Researchers measured NiSO4(H2O)6 (tetragonal) and found that its elastic constant C44 is 12 GPa. Researchers measured GaAs (F-43m, zincblende, recommended value, 77 K) and found that its elastic constant C44 is 60 GPa. Researchers measured FeS2 (Pa-3, pyrite, 298 K) and found that its elastic constant C44 is 109 GPa. Researchers measured Ag (adiabatic, 298 K) and found that its elastic constant C44 is 46 GPa. When Ta (Im-3m, bcc, adiabatic, 300 K) is measured, the elastic constant C44 is 82 GPa. Researchers measured CdF2 (Fm-3m, fluorite, 300 K) and found that its elastic constant C44 is 22 GPa. When SrO (300 K) is measured, the elastic constant C44 is 59 GPa. When W (300 K) is measured, the elastic constant C44 is 156 GPa. Researchers measured MgO and found that its elastic constant C44 is 151 GPa. When CaF2 (Fm-3m, fluorite, adiabatic, 295.5 K) is measured, the elastic constant C44 is 34 GPa. Researchers measured Na (Im-3m, bcc, 298 K) and found that its elastic constant C44 is 4.5 GPa. Researchers measured CaMoO4 (tetragonal, 298 K) and found that its elastic constant C44 is 37 GPa. Researchers measured CaMoO4 and found that its elastic constant C44 is 37 GPa. When SiO2 (β-quartz, 873 K) is measured, the elastic constant C44 is 36 GPa. Researchers measured Mg1.834Fe0.166SiO4 (olivine) and found that its elastic constant C44 is 67 GPa. Researchers measured Na (Im-3m, bcc) and found that its elastic constant C44 is 4.3 GPa.